Reported measurements

Measurements on CaSO4 (powder, anhydrite, pigment, mean index) yield a refractive index of 1.6.
Measurements on Mn4Zn3(CO3)2(OH)10 (C2/c, at 589 nm, loseyite, natural mineral, minor Mg substitution, least principal value) yield a refractive index of 1.6.